compound	Néel temperature (experimental) [K]
PrAgSn (P63/mmc, CaIn2 type)	9
GdCo2B2	22
Ce2Pd2Sn (polycrystal, second-order transition to intermediate Shastry-Sutherland phase, ferromagnetic below 2.1 K)	4.9
Pt2MnAl (L21, some L10 also present)	190
HoNi2B2C	5
CaFe2As2 (Fe sublattice ordering, undoped parent)	173
CrAs (first-order transition)	250
CeAg2Si2 (approximate)	10
CeIrSi3 (I4mm, BaNiSn3 type)	5.5
La1.875Ba0.125CuO4 (approximate, Cu 3d spin ordering, x ~ 1/8)	35
PuRh3	6.6
BaVF5 (weak ferromagnetic component)	20
MnO2 (P42/mnm, β (rutile), helical order)	93
MnF2	66.9
DyPd2Ge (Pnma, Fe3C type)	8.1
GdCo2B2C	8.8
EuCo2P2 (I4/mmm, ThCr2Si2 type)	66.5
MnTe (hexagonal layered)	307
MnO (NaCl type)	118
FeOF (P42/mnm)	315
MnCO3 (R-3c, calcite type)	32
Mn(NH4)2(SO4)2(H2O)6	0.17
TbMnO3 (Pnma)	42
FeSO4 (approximate)	22
CoAl2O4 (Fd-3m, spinel, sample dependent)	9.8
RbFeF3	102
Ho0.5Tb0.5 (onset of helical order)	185
Ca3Mn2Ge3O12 (garnet)	13.85
LaMnO3 (Pnma, orthorhombic perovskite)	139
YbMn0.5Fe0.5O3 (P63cm, powder, hexagonal)	116
NiBr2 (upper of two magnetic transitions)	52
MnO (rock-salt)	122